Measured properties

formula & method & melting point [°C] \\
\hline
Ca10(PO4)6(OH)2 (hydroxyapatite) & experiment & 1650 \\
NaCl (approximate, rounded value) & experiment & 800 \\
H3PO3 (Pna21) & experiment & 70.1 \\
Fe (Im-3m, δ (bcc)) & experiment & 1530 \\
Sb (rhombohedral) & experiment & 630.5 \\
Mn (99.4% Mn) & experiment & 1245 \\
Y2O3 (in N2 at 15 mm Hg) & experiment & 2458 \\
LiPO3 & experiment & 634 \\
HfBe2 (incongruent) & experiment & 1330 \\
V3Si (Pm-3n, A15) & experiment & 1973 \\
S2Br2 & experiment & -40 \\
Al2O3 (α, lightly Cr-doped (ruby)) & experiment & 2040 \\